{"formula": "Ho2O3 (Ia-3, Mn2O3 type, mean distance, six-coordinate metal, for Ho-O)", "source": "lab-measured", "bond length [Å]": 2.3}
{"formula": "NdTa7O19 (P-6c2, shorter of two Nd-O distances, for Nd-O)", "source": "lab-measured", "bond length [Å]": 2.4}
{"formula": "TiSi2 (Fddd, TiSi2 type, for Ti-Si)", "source": "lab-measured", "bond length [Å]": 2.5}
{"formula": "MnO2 (β (pyrolusite), two shorter of six bonds, for Mn-O)", "source": "lab-measured", "bond length [Å]": 1.9}
{"formula": "Ni2P2O7 (α, average, bridging O, for P-O)", "source": "lab-measured", "bond length [Å]": 1.6}
{"formula": "CaO (for Ca-O)", "source": "lab-measured", "bond length [Å]": 2.4}
{"formula": "Y0.8Pr0.2Ba2Cu3O7 (orthorhombic, Pr-O(3) bond, shared Y/Pr site, for Pr-O)", "source": "lab-measured", "bond length [Å]": 2.4}
{"formula": "KAlSi3O8 (C2/m, orthoclase, mean of partly ordered T2 site, for (Si,Al)-O)", "source": "lab-measured", "bond length [Å]": 1.6}